Q: What band gap has been measured for CdTe (from conductivity slope or optical absorption edge, not stated which, 298 K)?
A: 1.45 eV.

Task: give the experimental result for MgO (Fm-3m, rocksalt, 85 K).
Answer: band gap 7.83 eV

Q: What band gap has been measured for InN (direct, 300 K)?
A: 0.6 eV.

Task: give the experimental result for In0.15Ga0.85As (film, strained on GaAs, optical measurement).
Answer: band gap 1.27 eV

Task: give the experimental result for HgS (red form).
Answer: band gap 2.0 eV

Q: What band gap has been measured for RbBr?
A: 7.4 eV.

Q: What band gap has been measured for BaSnO3 (cubic, indirect, undoped, optical absorption)?
A: 2.95 eV.

Task: give the experimental result for CdTe (direct, 300 K).
Answer: band gap 1.56 eV